Experimental results

KNbO3 (at 632.8 nm, r33, unclamped, 298 K) was studied experimentally, and its Pockels coefficient equals 63.4 pm/V. CdTe (at 3390 nm, zincblende, r41, unclamped) was studied experimentally, and its Pockels coefficient equals 6.8 pm/V. LiNbO3 (trigonal, r33, congruent) was studied experimentally, and its Pockels coefficient equals 36.7 pm/V. CdTe (r41) was studied experimentally, and its Pockels coefficient equals -5.6 pm/V. NaNH4SeO4(H2O)2 (phase I, orthorhombic, r41, 296 K) was studied experimentally, and its Pockels coefficient equals 0.33 pm/V. As measured, ZnTe (at 630 nm, cubic, -43m, r41, clamped) is found to have a Pockels coefficient of 4.3 pm/V. As measured, BaTiO3 (at 632 nm, r13) is found to have a Pockels coefficient of 8 pm/V. As measured, Ba(NO2)2(H2O) (at 633 nm, r33, unclamped) is found to have a Pockels coefficient of 3.31 pm/V. As measured, KH2PO4 (at 500 nm, r41) is found to have a Pockels coefficient of 8.6 pm/V. ZnO (at 633 nm, hexagonal, r33, clamped) was studied experimentally, and its Pockels coefficient equals 2.6 pm/V. CdTe (longitudinal effect) was studied experimentally, and its Pockels coefficient equals 6.8 pm/V. As measured, ZnS (at 400 nm, zincblende, r41, unclamped) is found to have a Pockels coefficient of 1.2 pm/V. As measured, LiNbO3 (at 633 nm, r13, clamped, magnitude, 50-86 MHz) is found to have a Pockels coefficient of 8.6 pm/V. KNbO3 (orthorhombic perovskite, mm2, r42) was studied experimentally, and its Pockels coefficient equals 380 pm/V. As measured, RbTiOPO4 (r33) is found to have a Pockels coefficient of 39.6 pm/V. As measured, GaP (at 560 nm, r41, clamped) is found to have a Pockels coefficient of -1.07 pm/V.